[experimental] CaAl2Si3O10(H2O)3 (scolecite, 298 K): formation enthalpy = -6063.1 kJ/mol
[experimental] KH (298 K): formation enthalpy = -57.72 kJ/mol